Reported measurements

Experiments find that Sn (β (white), 293 K) has a thermal conductivity of 62.8 W/(m K).
Experiment gives Pt (annealed, commercial purity) a thermal conductivity of 69.1 W/(m K).